| Material | Band gap (eV) |
|---|---|
| AuSn | 0 |
| USnAu | 0 |
| B6Si | 0.5 |
| LiB3O5 | 7.78 |